- Na3Sb: formation enthalpy (experimental) -197.6 kJ/mol
- SeO2 (298 K): formation enthalpy (experimental) -236.1 kJ/mol
- V2O5: formation enthalpy (experimental) -1550 kJ/mol
- Tb2O3 (Ia-3, C-type, 298 K): formation enthalpy (experimental) -1864.4 kJ/mol
- V2O3 (karelianite, rhombohedral, 298 K): formation enthalpy (experimental) -1219 kJ/mol
- Na2SeO4 (298.15 K): formation enthalpy (experimental) -1076.5 kJ/mol
- CoP (relative to white phosphorus, 298 K): formation enthalpy (experimental) -125.6 kJ/mol
- BaCO3 (298 K): formation enthalpy (experimental) -1220 kJ/mol